V42Fe8.3Ti26Cr23.7 (Im-3m, bcc) was studied experimentally, and its unit cell equals a = 3.03 Å. As measured, Th2Ca3(SiO4)3O (P63/m, powder, oxybritholite thorium analogue) is found to have a unit cell of a = 9.5 Å, c = 6.98 Å. As measured, NdPO4(H2O)0.5 (P6222, hexagonal) is found to have a unit cell of a = 7 Å, c = 6.39 Å. As measured, EuBr2 (SrBr2 type) is found to have a unit cell of a = 11.57 Å, c = 7.1 Å. BaWO4 (I41/a, scheelite) was studied experimentally, and its unit cell equals a = 5.61 Å, c = 12.71 Å. CeAsO4 (gasparite) was studied experimentally, and its unit cell equals a = 6.94 Å, b = 7.14 Å, c = 6.74 Å. As measured, Cu2(OH)AsO4 (olivenite) is found to have a unit cell of a = 8.23 Å, b = 8.61 Å, c = 5.94 Å. As measured, K is found to have a unit cell of a = 5.31 Å. Gd2S3 (orthorhombic) was studied experimentally, and its unit cell equals a = 10.74 Å, b = 3.9 Å, c = 10.55 Å. As measured, UO3(H2O)2 (schoepite) is found to have a unit cell of a = 14.33 Å, b = 16.79 Å, c = 14.73 Å. As measured, TaSe3 (high-pressure form, monoclinic) is found to have a unit cell of a = 10.02 Å, b = 3.48 Å, c = 15.65 Å. As measured, CaCO3 (aragonite) is found to have a unit cell of b = 7.97 Å. As measured, CsSc(SO4)2 (P321, powder, trigonal, anhydrous alum type) is found to have a unit cell of a = 5.09 Å. As measured, Nb2TaSn (Pm-3n, polycrystal, beta-W type) is found to have a unit cell of a = 5.29 Å. Si (Ia-3, Si(III), cI16, metastable phase made under pressure) was studied experimentally, and its unit cell equals a = 6.64 Å. As measured, BaCoO2.74 (P-3m1, 5H) is found to have a unit cell of a = 5.66 Å, c = 11.92 Å. Dy3Ni11Ge4 (P63/mmc, Sc3Ni11Si4 type) was studied experimentally, and its unit cell equals a = 8.32 Å. Yb0.83Fe4Sb12 (Im-3, filled skutterudite) was studied experimentally, and its unit cell equals a = 9.15 Å. CaCrF4 (I4/mcm, KBrF4 type) was studied experimentally, and its unit cell equals a = 5.45 Å, c = 10.62 Å. As measured, Sr(Co0.33Ta0.67)O3 (hexagonal ordered Ba(Sr0.33Ta0.67)O3 type perovskite) is found to have a unit cell of a = 5.63 Å, c = 6.94 Å. Ag2CdGeS4 (orthorhombic) was studied experimentally, and its unit cell equals a = 8.03 Å. HgAl2Te4 (defect chalcopyrite, structure assignment marked uncertain, 298 K) was studied experimentally, and its unit cell equals a = 6 Å, c = 12.11 Å. SmRh1.2Sn4.3 (phase I, primitive cubic) was studied experimentally, and its unit cell equals a = 9.66 Å. As measured, MoTa is found to have a unit cell of a = 3.23 Å.